Experimental results

When TiO (NaCl type) is measured, the superconducting temperature is 2.3 K.
When MoS2 (1T', thick nanosheet) is measured, the superconducting temperature is 6.1 K.
When HgBa2Ca2Cu3O8 (oxygen content 8+y, y not stated; oxygen annealed) is measured, the superconducting temperature is 133 K.
Researchers measured Y0.65Th0.35C1.35 (sesquicarbide, highest reported value, high-pressure synthesis) and found that its superconducting temperature is 17 K.
Researchers measured Al3Mg2 and found that its superconducting temperature is 0.84 K.
When Ta13Mo27W5Re35Ru20 (tetragonal) is measured, the superconducting temperature is 5.3 K.
When C8K (stage 1 graphite intercalation compound) is measured, the superconducting temperature is 0.14 K.
When ZrN (Fm-3m, B1) is measured, the superconducting temperature is 10 K.
Researchers measured CaSi2 (I41/amd, α-ThSi2 type) and found that its superconducting temperature is 1.6 K.
Researchers measured BaPb0.75Bi0.25O3 (approximate, highest in solid solution series) and found that its superconducting temperature is 13 K.
When GdBa2Cu3O7 (approximate onset) is measured, the superconducting temperature is 90 K.
Researchers measured CuMo3S4 (upper end of transition, lower end 10.35 K) and found that its superconducting temperature is 11 K.
Researchers measured Dy0.3Lu0.7Ni2B2C (polycrystal, approximate) and found that its superconducting temperature is 10 K.
Researchers measured Ba2EuCu3O7 (123) and found that its superconducting temperature is 92 K.
When Bi2Sr2CaCu2O8 (n=2, approximate, zero resistance) is measured, the superconducting temperature is 85 K.
Researchers measured HgBa2Ca2Cu3O8 (excess oxygen x unspecified (O8+x), atmospheric pressure) and found that its superconducting temperature is 135 K.
Researchers measured URu2Si2 (zero field) and found that its superconducting temperature is 1.4 K.
When Mo3Os is measured, the superconducting temperature is 13 K.
When YBa2Cu3O7 (optimally doped, approximate) is measured, the superconducting temperature is 90 K.
Researchers measured Sn (average isotopic mass 119.8) and found that its superconducting temperature is 3.7 K.
Researchers measured Ir4Lu5Si10 (tP38 (Co4Sc5Si10 type)) and found that its superconducting temperature is 3.9 K.
Researchers measured Bi2Sr2CaCu2O8 (2212) and found that its superconducting temperature is 80 K.
When ZrNb6 is measured, the superconducting temperature is 11 K.
When Mo0.95Re0.05 (Im-3m, bcc) is measured, the superconducting temperature is 1.5 K.
When LaBa2Cu3O7 (123, special process suppressing La/Ba site exchange) is measured, the superconducting temperature is 97 K.
Researchers measured K3C60 (powder, fcc, onset, nominal composition, C60 grown from toluene) and found that its superconducting temperature is 19 K.
Researchers measured Nb3Sn (film) and found that its superconducting temperature is 18 K.
Researchers measured YBa2Cu3O7 (film, zero resistance, post-annealed at 850 C in oxygen, on MgO (100)) and found that its superconducting temperature is 91 K.
When CMo is measured, the superconducting temperature is 6.5 K.
When Nb (purified by electron-beam melting) is measured, the superconducting temperature is 9.3 K.
When Fe0.96Nb0.04Se (P4/nmm, PbO structure) is measured, the superconducting temperature is 14 K.
Researchers measured CuSSe and found that its superconducting temperature is 2 K.